Laboratory data

compound & method & melting point [°C] \\
\hline
GaP & experiment & 1480 \\
SbBr3 & experiment & 94.2 \\